[experimental] HgS (at 10600 nm, red, d11): second-harmonic coefficient = 50 pm/V
[experimental] LiTaO3 (3m, d33, congruent, fundamental 1064 nm where available): second-harmonic coefficient = -16 pm/V
[experimental] LiNbO3 (at 1064 nm, trigonal, d31, congruent): second-harmonic coefficient = 4.6 pm/V
[experimental] HgS (at 10600 nm, d11): second-harmonic coefficient = 50 pm/V
[experimental] Ba2NaNb5O15 (at 1060 nm, d15): second-harmonic coefficient = -13 pm/V
[experimental] KBe2BO3F2 (R32, d11, relative to d36(KDP) = 0.39 pm/V): second-harmonic coefficient = 0.47 pm/V
[experimental] KB5O8(H2O)4 (at 532.1 nm, d31): second-harmonic coefficient = 0.04 pm/V
[experimental] GaP (F-43m, at 1318 nm, zincblende, d36): second-harmonic coefficient = 59 pm/V
[experimental] AgGaS2 (I-42d, d36): second-harmonic coefficient = 11 pm/V
[experimental] LiNbO3 (largest diagonal coefficient (dii)): second-harmonic coefficient = 25 pm/V
[experimental] CdSe (at 10600 nm, wurtzite, d33): second-harmonic coefficient = 36 pm/V
[experimental] Ag3AsS3 (R3c, at 10600 nm, proustite, d31, absolute value, measured relative to d22 of Ag3AsS3): second-harmonic coefficient = 10 pm/V